Laboratory data

composition, source, elastic constant C12 [GPa]
Bi12GeO20 (point group 23), experimental, 30.5
Al, experimental, 64.8
GaAs (298 K), experimental, 53.72
"InSb (F-43m, zincblende, extrapolated to 0 K from 4.2 K, at 10 MHz, 0 K)", experimental, 37.88
"La3Ga5SiO14 (P321, langasite, 1224 K)", experimental, 96.4
"AlN (P63mc, wurtzite, 298 K)", experimental, 149
"Hg (trigonal, 83 K)", experimental, 28.9
"C (Fd-3m, diamond, isotopically pure 12C (13C fraction 0.0))", experimental, 124.8
"NaI (Fm-3m, NaCl type, adiabatic, 298 K)", experimental, 9.15
"AuCd (bcc, ordered)", experimental, 82.9
"NaCl (Fm-3m, NaCl type, 300 K)", experimental, 12.88
"FeSO4(H2O)7 (monoclinic, 298 K)", experimental, 20.8